Laboratory data

## Rb0.5MoS2
Lab-measured results
superconducting temperature: 6.9 K

## RhBi (half of normal resistance lost)
Lab-measured results
superconducting temperature: 2.1 K

## NbN (highest of three listed values, varies with purity)
Lab-measured results
superconducting temperature: 15.6 K

## YbC6
Lab-measured results
superconducting temperature: 6.5 K

## Nb2PdSe5
Lab-measured results
superconducting temperature: 5.9 K

## Nb0.2Re0.8 (I-43m, α-Mn type (χ phase))
Lab-measured results
superconducting temperature: 9.1 K

## ZrIr2 (Fd-3m, C-15)
Lab-measured results
superconducting temperature: 4.1 K

## Pb (substrate under Nb film)
Lab-measured results
superconducting temperature: 7.3 K

## MgC(Ni0.98Fe0.02)3 (powder, cubic MgCNi3 type, approximate)
Lab-measured results
superconducting temperature: 3 K

## V10Nb66Zr14Mo6Re4 (bcc)
Lab-measured results
superconducting temperature: 4.5 K

## Ta2Pd0.92S5
Lab-measured results
superconducting temperature: 6 K

## NbTi
Lab-measured results
superconducting temperature: 9.5 K

## PtTa3 (Pm-3n, A15)
Lab-measured results
superconducting temperature: 0.4 K

## Sr2CuO3.1
Lab-measured results
superconducting temperature: 70 K

## TmBa2Cu3O6.6 (approximate oxygen content)
Lab-measured results
superconducting temperature: 58 K

## RhHf2 (cubic)
Lab-measured results
superconducting temperature: 2.02 K